LiBr (rock-salt) by measurement -> unit cell a = 5.501 Å
UIn3 (Pm-3m, AuCu3 type) by measurement -> unit cell a = 4.606 Å
Zr0.93Mg0.07O1.93 (powder, tetragonal, pseudo-cubic fluorite-type cell, nominal composition, calcined at 1150 C, 15% monoclinic also present) by measurement -> unit cell a = 5.095 Å, c = 5.135 Å
Na4(AlSiO4)3Cl (P-43n, sodalite (S6_2)) by measurement -> unit cell a = 8.89 Å
La0.5Gd0.5Ba2Cu3O7 (powder, sintered at 700 C, impurity phases present) by measurement -> unit cell b = 3.966 Å, c = 11.725 Å
Al4Ti2SiO12 (I41/amd, pseudoanatase) by measurement -> unit cell a = 3.777 Å, c = 9.46 Å
UPb (I41/amd, powder, tetragonal, related to α-ThSi2, pseudocell; true cell has doubled c) by measurement -> unit cell a = 4.579 Å, c = 5.259 Å
Bi2Te3 (rhombohedral) by measurement -> unit cell a = 4.384 Å, c = 30.45 Å
HoPO4 (I41/amd, zircon) by measurement -> unit cell a = 6.901 Å, c = 6.031 Å
Mo2C (hexagonal) by measurement -> unit cell a = 3 Å, c = 4.7 Å
Co (Fm-3m, fcc, 298 K) by measurement -> unit cell a = 3.544 Å
LaScO3 (film, orthorhombic, epitaxial twinned film on SrTiO3(100)) by measurement -> unit cell c = 8.06 Å
YBa4Cu5O11 (oxygen content 11-δ) by measurement -> unit cell a = 3.802 Å, b = 3.865 Å, c = 19.382 Å
KAlSiO4 (kaliophilite, hexagonal, synthetic) by measurement -> unit cell a = 5.2 Å, c = 8.6 Å
Sb (hexagonal axes) by measurement -> unit cell a = 4.31 Å
BaGa2Si2O8 (feldspar (celsian-like)) by measurement -> unit cell a = 8.727 Å, b = 13.24 Å, c = 14.608 Å
Ca6Y4Si4P2O24(OH)2 (P63/m, apatite) by measurement -> unit cell a = 9.39 Å, c = 6.83 Å
TaSe2 (P63/mmc, 4Hb) by measurement -> unit cell c = 25.143 Å
Ca(BH4)2 (I-42d, α', high-temperature phase) by measurement -> unit cell a = 5.845 Å
Ca5(PO4)3F (P63/m, fluorapatite) by measurement -> unit cell a = 9.376 Å, c = 6.891 Å
Na3In(PO4)2 (high-temperature, monoclinic) by measurement -> unit cell a = 8.633 Å, b = 5.455 Å, c = 7.048 Å
Ca0.34Na0.66Fe2As2 (I4/mmm, ThCr2Si2 type) by measurement -> unit cell a = 3.841 Å, c = 12.2 Å
Nd2Te5 (Nd2Te5 type) by measurement -> unit cell a = 4.38 Å
CSr2CuO5.35 (powder, M-1201 type, tetragonal, nominal starting composition, high-pressure synthesis) by measurement -> unit cell a = 3.898 Å, c = 7.487 Å